composition, source, density [g/cm³]
NaCl (initial density of shock-wave samples), measured, 2.2
"Ni2Si (Pnma, δ)", measured, 7.3
"Ba(Gd0.67W0.33)O3 (perovskite, from unit-cell volume)", measured, 7.8
"CuCl2(H2O)2 (orthorhombic, 298 K)", measured, 2.5
Al2O3 (theoretical (fully dense)), measured, 4
Bi4Si3O12, measured, 6.8
"FeAsS (arsenopyrite, approximate, natural mineral)", measured, 6
CdTe (cubic), measured, 5.8
"(NH4)2PtBr6 (cubic, 298 K)", measured, 4.3
"SiC (α (hexagonal, synthetic moissanite))", measured, 3.2
Mo (near STP), measured, 10
Ca2Fe(CN)6(H2O)12, measured, 1.7
"ZnTe (F-43m, sphalerite)", measured, 5.7
"FeAl2O4 (Fd-3m, spinel, X-ray density from cell)", measured, 4.3
Ho2O3, measured, 8.4
"Na2Si2O5 (P21/c, β, X-ray density)", measured, 2.6
"PdB2O4 (I-42d, CuB2O4 type, calculated from lattice parameters)", measured, 4.9
"CaSO4(H2O)2 (gypsum, 298 K)", measured, 2.4
"SmPb2BiS5 (orthorhombic, experimental density)", measured, 6.7
In (at STP), measured, 7.3
"Cu2B2O4Cl2(H2O)4 (bandylite, specific gravity)", measured, 2.8
Ag2F (P-3m1), measured, 8.6
Ge (373 K), measured, 5.3
"CoTe2 (Pnnm, marcasite, from X-ray cell)", measured, 8